Fe2O3 (hematite, quadrupole shift 2ε in antiferromagnetic state below Morin transition, approximate, for Fe) by measurement -> quadrupole splitting 0.38 mm/s
FeTiO3 (for Fe, 4.2 K) by measurement -> quadrupole splitting 1.43 mm/s
KAl3Si3O10(OH)2 (muscovite, Fe2+ impurity, first doublet, typical value, for Fe, 298 K) by measurement -> quadrupole splitting 3 mm/s
FeO(OH) (powder, akaganeite (β), doublet D2, Cl-containing, undoped, no urea, for Fe, 298 K) by measurement -> quadrupole splitting 0.97 mm/s
NpAs2 (for Np, 4.2 K) by measurement -> quadrupole splitting 23 mm/s
Fe3(PO4)2(H2O)8 (Fe site 2, for Fe, 80 K) by measurement -> quadrupole splitting 3.16 mm/s
RbSn2F5 (for Sn, 80 K) by measurement -> quadrupole splitting 2.03 mm/s
Fe(OH)2 (Fe2+, for Fe, 300 K) by measurement -> quadrupole splitting 2.98 mm/s
Na2Fe5Si8O22(OH)2 (riebeckite, Fe3+ at M2 site, for Fe, 298 K) by measurement -> quadrupole splitting 0.43 mm/s
FeAsS (arsenopyrite, octahedral Fe2+, for Fe, 298 K) by measurement -> quadrupole splitting 1.15 mm/s
YSr2Cu2.7Fe0.3O7 (doublet II, square-pyramidal Cu(2) site; oxygen content nominal, for Fe, 298 K) by measurement -> quadrupole splitting 0.88 mm/s
Fe2Si2O6 (ferrosilite, Fe2+ at M2 site, for Fe, 298 K) by measurement -> quadrupole splitting 1.93 mm/s
Cu2SnS3 (for Sn) by measurement -> quadrupole splitting 0.87 mm/s
NiFeF5(H2O)2 (Fe3+ site, for Fe, 77 K) by measurement -> quadrupole splitting 0.53 mm/s
Ga2Se3 (dilute Fe impurity, 2 at.% 57Fe added, for Fe, 80 K) by measurement -> quadrupole splitting 2.4 mm/s
SrFe10O19 (P63/mmc, powder, magnetoplumbite, 4f2 site, nominal Fe-deficient composition, for Fe, 298 K) by measurement -> quadrupole splitting 0.22 mm/s
Te2O4(HNO3) (for Te, 80 K) by measurement -> quadrupole splitting 6.65 mm/s
CaLaBaCu2.91Fe0.09O7 (P4/mmm, doublet F/C, Fe at Cu(2) site, for Fe, 298 K) by measurement -> quadrupole splitting 0.53 mm/s
Fe3(PO4)2(H2O)8 (vivianite, Fe2+ at M2; third natural sample, partly oxidised, for Fe, 298 K) by measurement -> quadrupole splitting 2.93 mm/s
(Y0.85Ca0.15)(SrBa)Cu2.49Fe0.01(BO3)0.50O5.50 (P4/mmm, polycrystal, species F, fivefold pyramidal Cu(2) site, for Fe, 298 K) by measurement -> quadrupole splitting 0.67 mm/s
RbFeF4 (powder, for Fe, 4.2 K) by measurement -> quadrupole splitting 1.6 mm/s
Ba(Sn(OH)3)2(H2O)2 (for Sn) by measurement -> quadrupole splitting 2 mm/s
Fe(OH)2 (dispersed on carbon electrode at -1.1 V, in 4 M KOH, for Fe) by measurement -> quadrupole splitting 2.89 mm/s
(Y0.70Ca0.30)Sr2Cu2.78Fe0.01(PO4)0.21O6.16 (Pmmm, polycrystal, species H, Fe with P near neighbour, for Fe, 298 K) by measurement -> quadrupole splitting 0.97 mm/s